Values from experiment

Task: give the experimental result for Al (chemical diffusion, 0-2 at.% Cu, for Cu, 775 to 811 K).
Answer: activation energy of diffusion 126.02 kJ/mol

Task: give the experimental result for Pb (Fm-3m, fcc, self-diffusion, for Pb).
Answer: activation energy of diffusion 107 kJ/mol

Q: What activation energy of diffusion has been measured for SiO2 (amorphous, vacancy mechanism, for O)?
A: 295 kJ/mol.

Q: What activation energy of diffusion has been measured for Cu (for Zn)?
A: 184 kJ/mol.